Reported measurements

HgIn2Te4 (defect chalcopyrite, structure assignment uncertain, 298 K) | measured | band gap 0.86 eV